Measured properties

Researchers measured Sm2O3 (for CH4) and found that its heat of adsorption is 5 kJ/mol. Researchers measured Ru ((0001) face, initial heat, low coverage, for H2) and found that its heat of adsorption is 120 kJ/mol. When Ru (powder, initial heat, surface possibly not fully clean, for H2) is measured, the heat of adsorption is 65 kJ/mol. When Rh ((100) face, initial heat, low coverage, for C2H2, 300 K) is measured, the heat of adsorption is 210 kJ/mol. When Ta (polycrystal, zero coverage limit, for H2, 298 K) is measured, the heat of adsorption is 188 kJ/mol. Researchers measured Ir ((111) face, for CO) and found that its heat of adsorption is 146 kJ/mol.